Measured properties

AgNO3 (298 K) was studied experimentally, and its standard entropy equals 140.6 J/(mol K). As measured, LiH (298 K) is found to have a standard entropy of 20.3 J/(mol K). As measured, NiSb (hexagonal, 298 K) is found to have a standard entropy of 78.2 J/(mol K). As measured, NaIO3 (298 K) is found to have a standard entropy of 135 J/(mol K). As measured, LaB6 (cubic) is found to have a standard entropy of 83 J/(mol K). SrBr2 (298 K) was studied experimentally, and its standard entropy equals 143.6 J/(mol K). Ca2P2O7 (298 K) was studied experimentally, and its standard entropy equals 189.24 J/(mol K). SnWO4 (298 K) was studied experimentally, and its standard entropy equals 151 J/(mol K). NbC (298 K) was studied experimentally, and its standard entropy equals 34.98 J/(mol K). As (R-3m, α, 298 K) was studied experimentally, and its standard entropy equals 35.63 J/(mol K). Sr(NO2)2 (298 K) was studied experimentally, and its standard entropy equals 175.7 J/(mol K). SnS2 (298 K) was studied experimentally, and its standard entropy equals 87.4 J/(mol K).